{"formula": "SiC (F-43m, (100) face, cubic (β), 100 g load, indenter perpendicular to edge, natural face)", "source": "experimental", "Knoop hardness [kgf/mm²]": 2732}
{"formula": "MnSe (Fm-3m, (011) face, α, NaCl type, along [0-11])", "source": "experimental", "Knoop hardness [kgf/mm²]": 48}
{"formula": "Cd (polycrystal, 50 g load)", "source": "experimental", "Knoop hardness [kgf/mm²]": 22.8}
{"formula": "CdTe (ceramic, hot pressed)", "source": "experimental", "Knoop hardness [kgf/mm²]": 45}
{"formula": "LaF3", "source": "experimental", "Knoop hardness [kgf/mm²]": 450}
{"formula": "Cr (Im-3m, (111) face, bcc, along [11-2])", "source": "experimental", "Knoop hardness [kgf/mm²]": 123}
{"formula": "CaSO4(H2O)2 (gypsum, 0.1 kgf load)", "source": "experimental", "Knoop hardness [kgf/mm²]": 40}
{"formula": "AgGaS2", "source": "experimental", "Knoop hardness [kgf/mm²]": 320}
{"formula": "W", "source": "experimental", "Knoop hardness [kgf/mm²]": 490}
{"formula": "(ZnS)0.973(CuAlS2)0.027 (F-43m, zincblende)", "source": "experimental", "Knoop hardness [kgf/mm²]": 206}
{"formula": "Al2O3 (R-3c, ceramic, corundum, 813 K)", "source": "experimental", "Knoop hardness [kgf/mm²]": 1300}
{"formula": "VC", "source": "experimental", "Knoop hardness [kgf/mm²]": 2700}
{"formula": "ZrB2 (P6/mmm, ceramic, HK0.1, >95% dense, 873 K)", "source": "experimental", "Knoop hardness [kgf/mm²]": 900}
{"formula": "NaCl (200 g load)", "source": "experimental", "Knoop hardness [kgf/mm²]": 16}
{"formula": "C (film, diamond)", "source": "experimental", "Knoop hardness [kgf/mm²]": 6500}
{"formula": "SiC (ceramic, 2 kg load, density 3.13 g/cm3)", "source": "experimental", "Knoop hardness [kgf/mm²]": 1924}
{"formula": "TlCl", "source": "experimental", "Knoop hardness [kgf/mm²]": 12.8}
{"formula": "Al2O3 (ceramic, hot pressed)", "source": "experimental", "Knoop hardness [kgf/mm²]": 2000}
{"formula": "KCl (along <100>)", "source": "experimental", "Knoop hardness [kgf/mm²]": 9.3}
{"formula": "Al2O3 (sapphire, along c)", "source": "experimental", "Knoop hardness [kgf/mm²]": 2200}
{"formula": "TiC (ceramic, cubic, 100 g load, hot pressed, 3% porosity)", "source": "experimental", "Knoop hardness [kgf/mm²]": 2470}
{"formula": "SiC", "source": "experimental", "Knoop hardness [kgf/mm²]": 3720}
{"formula": "Fe (Im-3m, (111) face, bcc, along [1-10])", "source": "experimental", "Knoop hardness [kgf/mm²]": 198}
{"formula": "CaF2 (Fm-3m, fluorite)", "source": "experimental", "Knoop hardness [kgf/mm²]": 181}